Measured properties

MgAl2O4 (Fd-3m, spinel, adiabatic, 298 K) was studied experimentally, and its elastic constant C12 equals 154 GPa. As measured, Fe (α, 293 K) is found to have an elastic constant C12 of 146.5 GPa. As measured, Bi (adiabatic, 298 K) is found to have an elastic constant C12 of 24.9 GPa. As measured, CsCl (Pm-3m, CsCl type, adiabatic, 286 K) is found to have an elastic constant C12 of 8.93 GPa. Fe (Im-3m, bcc, 298 K) was studied experimentally, and its elastic constant C12 equals 132 GPa. LiNbO3 was studied experimentally, and its elastic constant C12 equals 57.3 GPa. GaSb (F-43m, zincblende, 298 K) was studied experimentally, and its elastic constant C12 equals 40.37 GPa. AlN (P63mc, wurtzite) was studied experimentally, and its elastic constant C12 equals 148.4 GPa.